Reported measurements

Experiment gives Bi0.88Sb0.12 (approximate value) a band gap of 0.01 eV.

Experiment gives GaP (F-43m, zincblende, indirect, 0 K) a band gap of 2.34 eV.

Experiment gives KBr (approximate, exciton absorption not clearly separated, optical absorption) a band gap of 7.5 eV.

Experiments find that K6Ta10.8O30 has a band gap of 3.76 eV.

Experiment gives CuGaTe2 (I-42d, chalcopyrite) a band gap of 1.18 eV.

Experiment gives CuWO4 (triclinic, indirect, approximate) a band gap of 2.1 eV.

Experiment gives Cd4SiS6 (monoclinic) a band gap of 2.75 eV.

Experiment gives ZnSe (undoped, 298 K) a band gap of 2.67 eV.

Experiment gives GaAs (direct) a band gap of 1.53 eV.

Experiment gives SiO2 (film, REELS onset) a band gap of 8.9 eV.

Experiment gives Se (298 K) a band gap of 2.0 eV.

Experiments find that CaTiO3 (perovskite, approximate) has a band gap of 3.5 eV.

Experiments find that CsH (at zero pressure) has a band gap of 4.4 eV.

Experiment gives InSb (0 K value, 0 K) a band gap of 0.24 eV.

Experiments find that Cu2ZnSn(S0.4Se0.6)4 (film, solar cell absorber layer, nominal composition) has a band gap of 1.2 eV.

Experiment gives HfO2 (film, ALD, XPS) a band gap of 5.9 eV.

Experiment gives Si (from slope of log resistance vs 1/T, intrinsic region, intrinsic resistivity vs temperature) a band gap of 1.12 eV.

Experiments find that Cu2O (direct, dipole-forbidden; low temperature; exciton series limit, optical absorption) has a band gap of 2.17 eV.

Experiments find that CuI (film, thermally evaporated) has a band gap of 3.0 eV.

Experiments find that BP (F-43m, zincblende, indirect, x-ray photoelectric, 573 K) has a band gap of 2.0 eV.

Experiment gives GaAs (below 5 K, 5 K) a band gap of 1.5 eV.

Experiment gives GaAs (F-43m, zincblende, 300 K) a band gap of 1.43 eV.

Experiments find that AlN (F-43m, zincblende, 0 K) has a band gap of 5.4 eV.

Experiments find that CuInS2 (direct) has a band gap of 1.54 eV.

Experiments find that Ga2O3 (C2/m, film, β, XPS O 1s energy loss) has a band gap of 4.79 eV.

Experiments find that HfS2 (film, indirect, ALD-grown film) has a band gap of 1.87 eV.

Experiment gives InN (P63mc, wurtzite, 300 K) a band gap of 0.64 eV.

Experiment gives MgO (cubic) a band gap of 7.7 eV.

Experiments find that HgO (photoconductivity) has a band gap of 2.19 eV.

Experiment gives Cr2S3 (n-type) a band gap of 0.9 eV.

Experiment gives In0.16Ga0.84As a band gap of 1.1 eV.

Experiments find that GaN (P63mc, wurtzite, direct, cathodoluminescence) has a band gap of 3.45 eV.